Measured properties

compound	resistivity (experimental) [μΩ cm]
Ag (electrical conductivity)	1.62
NbC (cubic)	51
Rh (electrodeposit, 273 K)	4.7
VB2 (P6/mmm, AlB2 type, at liquid air temperature)	3.5